Laboratory data

composition	bulk modulus (measured) [GPa]
CaF2 (fluorite, isotropic polycrystal average)	86.4
NaF (polycrystal, cubic, polycrystal average from single-crystal data, 293 K)	49
C (Fd-3m, diamond, isotopically pure 12C)	443.2
Fe0.94Si0.06 (cubic, adiabatic, 298 K)	163.7
B (Pnnm, γ (orthorhombic))	227
NiO (Fm-3m, bunsenite, adiabatic, compression data refitted with Birch-Murnaghan equation)	195
NaF (adiabatic)	48.3
YbH2 (Pnma, orthorhombic Pnma, Murnaghan equation of state)	40.2
ZrO2 (film, cubic, nanocrystalline, 5-10 nm grains, stabilizer-free, derived from indentation)	239
InAs	57.2
RbI (300 K)	10.6
MgSiO3 (majorite, adiabatic, 298 K)	160